The bandgap of PtTh is 0 eV, as it is metallic.

ThPd2B2C is metallic, so its bandgap is 0 eV.

Sn3Th is a metallic conductor, and has no bandgap.

For ThB, the bandgap is zero.